[measured] MgCO3(H2O)3 (nesquehonite, 298 K): standard entropy = 196 J/(mol K)
[measured] Mg3Al2Si3O12 (pyrope, 298 K): standard entropy = 261 J/(mol K)
[measured] C70 (fullerene, 298 K): standard entropy = 464 J/(mol K)
[measured] CuSO4: standard entropy = 109 J/(mol K)
[measured] ZrCl2 (298 K): standard entropy = 110 J/(mol K)
[measured] MgSO4(H2O)7 (298 K): standard entropy = 372 J/(mol K)
[measured] CaHPO4(H2O)2 (298 K): standard entropy = 195 J/(mol K)
[measured] BeCl2 (298 K): standard entropy = 76 J/(mol K)
[measured] Sr(IO3)2(H2O): standard entropy = 292 J/(mol K)
[measured] Li (bcc, 298 K): standard entropy = 29 J/(mol K)
[measured] Mg5Al2Si3O10(OH)8 (clinochlore, 298.15 K): standard entropy = 435 J/(mol K)
[measured] MgSiO3 (enstatite, 298 K): standard entropy = 68 J/(mol K)
[measured] K3PO4 (298.15 K): standard entropy = 212 J/(mol K)
[measured] Na (bcc, 298 K): standard entropy = 51 J/(mol K)
[measured] TiN: standard entropy = 30 J/(mol K)
[measured] B (crystalline, 298 K): standard entropy = 5.8 J/(mol K)